Pt (catalyst, initial differential heat, for H2, 273 to 293 K) by measurement -> heat of adsorption 18 kcal/mol
CoCl2 (zero surface coverage, for n-octane, 323 to 353 K) by measurement -> heat of adsorption 10.3 kcal/mol
Cu ((100) face, for CO, 77 K) by measurement -> heat of adsorption 14.5 kcal/mol
Fe (approximate, coverage near zero, for H2) by measurement -> heat of adsorption 35 kcal/mol
W (desorption energy, dilute adlayer, for N) by measurement -> heat of adsorption 155 kcal/mol
Ti (for O) by measurement -> heat of adsorption 178 kcal/mol
Na12Al12Si12O48 (zeolite A, dehydrated zeolite, differential heat at coverage 0.1, for H2O) by measurement -> heat of adsorption 30 kcal/mol
Fe (film, initial heat, evaporated film, for C2H4) by measurement -> heat of adsorption 68 kcal/mol
Mo (film, initial value, falls with coverage, for O2, 77 K) by measurement -> heat of adsorption 170 kcal/mol
Rh ((111) face, low coverage, per adsorbed atom, for O) by measurement -> heat of adsorption 102 kcal/mol
Ag ((111) face, dissociative adsorption, for O2) by measurement -> heat of adsorption 39.9 kcal/mol
Fe (for NH3) by measurement -> heat of adsorption 45 kcal/mol
Pt ((100) face, beta3 state, most strongly bound, for O2) by measurement -> heat of adsorption 69.3 kcal/mol
Mo (film, initial heat, low coverage, evaporated film, for CO2) by measurement -> heat of adsorption 109 kcal/mol
Fe (initial heat, per mole of gas molecules, for H2) by measurement -> heat of adsorption 32 kcal/mol
Mn2O3 (chemisorption, low coverage, surface pre-reduced in hydrogen, for H2, 298 K) by measurement -> heat of adsorption 44 kcal/mol